Reported measurements

composition	unit cell (measured)
Tl3W2Cl9	a = 7.15 Å, c = 16.33 Å
BaSnO3 (perovskite, cubic or pseudocubic perovskite cell)	a = 4.117 Å